Reported measurements

In the laboratory, Ti (beta, 1173 to 1373 K) shows a linear thermal expansion coefficient of 10.8 10⁻⁶/K.